Table 3. Band-gap energy of some solids
Material	$E_g$ (eV)
Pb₂Ge(SeO₃)₄	4.1
Li₂BaGeSe₄	2.4